As28.5S71.5 (amorphous, film, at 632.8 nm, unexposed film) was studied experimentally, and its refractive index equals 2.35.
As measured, Fe2TiO5 (Cmcm, at 671 nm, pseudobrookite, natural crystal, middle principal value) is found to have a refractive index of 2.39.
Zn2SiO4 (R-3, at 671 nm, willemite, along c) was studied experimentally, and its refractive index equals 1.7181.
As measured, CsInFe(CN)6 is found to have a refractive index of 1.605.
As measured, Na4ClSi9Al3O24 (I4/m, at 589 nm, marialite, in the basal plane) is found to have a refractive index of 1.54.
As measured, Co(UO2)2(AsO4)2(H2O)8 (at 589 nm, metakirchheimerite, least principal value) is found to have a refractive index of 1.617.
Ag (at 690 nm, 298 K) was studied experimentally, and its refractive index equals 0.14.
Mn (at 254 nm) was studied experimentally, and its refractive index equals 0.83.
Al2(SO4)3(H2O)18 (at 589 nm, greatest principal value, 293 K) was studied experimentally, and its refractive index equals 1.483.
LiNbO3 (at 632.8 nm, stoichiometric composition, in the basal plane, 298 K) was studied experimentally, and its refractive index equals 2.291.
PbSe (rock salt, 300 K) was studied experimentally, and its refractive index equals 4.8.
P (at 589 nm, uniaxial form, along c) was studied experimentally, and its refractive index equals 3.15.
C (Fd-3m, at 1060 nm, diamond, 298 K) was studied experimentally, and its refractive index equals 2.4.
Cu2Al2(AsO4)2(OH)4(H2O) (at 589 nm, luetheite, least principal value) was studied experimentally, and its refractive index equals 1.752.
KAl3Si3O10(OH)2 (at 589 nm, muscovite, greatest principal value, 298 K) was studied experimentally, and its refractive index equals 1.594.
Ag3AsS3 (at 671 nm, proustite, Li line, along c) was studied experimentally, and its refractive index equals 2.711.
Fe2(SO4)3(H2O)10 (P-1, at 589 nm, quenstedtite, least principal value) was studied experimentally, and its refractive index equals 1.547.
As measured, S (at 508 nm, α, orthorhombic, middle principal value) is found to have a refractive index of 2.0938.
As measured, NaClO4 (at 589 nm, orthorhombic, single index listed) is found to have a refractive index of 1.4617.
As2S3 (amorphous, at 11035 nm, 298 K) was studied experimentally, and its refractive index equals 2.3737.
GaN (P63mc, at 380 nm, wurtzite) was studied experimentally, and its refractive index equals 2.6.
(NH4)3H6Al(MoO4)6(H2O)7 (at 589 nm, greatest principal value) was studied experimentally, and its refractive index equals 1.741.
As measured, CsBr (at 5000 nm) is found to have a refractive index of 1.67.
As measured, ZrO2 (at 589 nm, baddeleyite, middle principal value) is found to have a refractive index of 2.19.
TiO2 (P42/mnm, at 517 nm, rutile, in the basal plane) was studied experimentally, and its refractive index equals 2.6795.
Al2O3 (film, at 632.8 nm) was studied experimentally, and its refractive index equals 1.676.
ZnS (at 800 nm, cubic (-43m)) was studied experimentally, and its refractive index equals 2.315.
As measured, Li2Si2O5 (Cc, at 589 nm, middle principal value) is found to have a refractive index of 1.55.
NiSeO4(H2O)6 (at 434 nm, tetragonal, in the basal plane) was studied experimentally, and its refractive index equals 1.5539.
CaTiSiO5 (at 589 nm, titanite, yellow light, least principal value) was studied experimentally, and its refractive index equals 1.913.
Be2(OH)(BO3) (at 589 nm, hambergite, least principal value) was studied experimentally, and its refractive index equals 1.56.
As measured, Ca3SiO5 (alite) is found to have a refractive index of 1.7.